According to lab measurements, RbI (at 351 nm) has a refractive index of 1.73. According to lab measurements, Mn14CuFe(AsO4)(AsO3)5(SiO4)2(OH)6 (R3, at 589 nm, dixenite, weakly birefringent) has a refractive index of 1.96. In the laboratory, K2Zn(SO4)2(H2O)6 (at 589 nm, Tutton's salt, least principal value) shows a refractive index of 1.4775. According to lab measurements, SiO2 (at 589 nm, quartz, single value) has a refractive index of 1.54. In the laboratory, CaB6O10(H2O)5 (at 589 nm, gowerite, middle principal value) shows a refractive index of 1.501. In the laboratory, Na2Mg6Si8O22F2 (C2/m, at 589 nm, fluor-magnesio-richterite, greatest principal value) shows a refractive index of 1.5954. In the laboratory, Be3Al2Si6O18 (at 589 nm, beryl, in the basal plane) shows a refractive index of 1.598. In the laboratory, MgBaF4 (at 589 nm, middle principal value) shows a refractive index of 1.4657.